CuTe2Br exhibits a bandgap of around 1.2 eV.

The valence and conduction bands of Cu3YTe3 are separated by 0.72 eV.